Laboratory data

| formula | unit cell, experimental |
|---|---|
| VO2 (P42/mnm, rutile) | a = 4.55 Å, c = 2.85 Å |